Experimental results

In the laboratory, (ZrO2)0.8891(Y2O3)0.1109 (cubic, 293 K) shows a density of 5953 kg/m³.
According to lab measurements, Ca5(SiO4)2(SO4) (Pnma, silicocarnotite type) has a density of 2973 kg/m³.
In the laboratory, Al shows a density of 2722 kg/m³.
According to lab measurements, K2S2O8 (298 K) has a density of 2480 kg/m³.
In the laboratory, V (1873 K) shows a density of 5700 kg/m³.
In the laboratory, W0.742Re0.258 shows a density of 19700 kg/m³.
According to lab measurements, Ca2Al0.57Fe1.43O5 (orthorhombic) has a density of 3862 kg/m³.
According to lab measurements, SiO2 (amorphous, quartz glass, 293 K) has a density of 2210 kg/m³.
In the laboratory, Ce (Fm-3m, α) shows a density of 8240 kg/m³.
According to lab measurements, C (graphite, theoretical (pore-free) density) has a density of 2260 kg/m³.
In the laboratory, W (continuous fibre) shows a density of 19293 kg/m³.
According to lab measurements, Ni (1600 K) has a density of 8320 kg/m³.
According to lab measurements, Ne (solid, 5 K) has a density of 1520 kg/m³.
In the laboratory, Yb (400 K) shows a density of 6960 kg/m³.
According to lab measurements, Ti (average engineering value) has a density of 4520 kg/m³.
In the laboratory, Fe3C (298 K) shows a density of 7694 kg/m³.
According to lab measurements, OsO4 (295 K) has a density of 4906 kg/m³.
In the laboratory, Th (1200 K) shows a density of 11300 kg/m³.
According to lab measurements, Zr (300 K) has a density of 6570 kg/m³.
According to lab measurements, Si (cubic) has a density of 2300 kg/m³.
According to lab measurements, Pa (polycrystal, 1200 K) has a density of 14910 kg/m³.
In the laboratory, HgTe (F-43m, sphalerite) shows a density of 8095 kg/m³.
According to lab measurements, H2 (solid, at the triple point, 13.947 K) has a density of 86.79 kg/m³.
In the laboratory, Al2O3 shows a density of 3988 kg/m³.
In the laboratory, Cr (800 K) shows a density of 7020 kg/m³.
In the laboratory, Pb (298 K) shows a density of 11310 kg/m³.
According to lab measurements, Th3N4 (hexagonal) has a density of 10400 kg/m³.
According to lab measurements, Ge2Sb2Te5 (film, fcc, 298 K) has a density of 6270 kg/m³.
In the laboratory, Pr (293 K) shows a density of 6773 kg/m³.
According to lab measurements, Y2(SO4)3(H2O)8 has a density of 2558 kg/m³.
According to lab measurements, Zr (200 K) has a density of 6500 kg/m³.
According to lab measurements, Ag4P2O7 has a density of 5300 kg/m³.